{"formula": "CsHF2", "source": "experimental", "melting point [K]": 443.15}
{"formula": "Al2Au", "source": "experimental", "melting point [K]": 1334}
{"formula": "Na4P2O7", "source": "experimental", "melting point [K]": 1252.2}
{"formula": "LiIn", "source": "experimental", "melting point [K]": 898}
{"formula": "Zn3P2", "source": "experimental", "melting point [K]": 1466}
{"formula": "CdK2(PO3)4 (incongruent)", "source": "experimental", "melting point [K]": 994}
{"formula": "LiClO3(H2O)3 (congruent)", "source": "experimental", "melting point [K]": 281}
{"formula": "Li2CO3", "source": "experimental", "melting point [K]": 1008}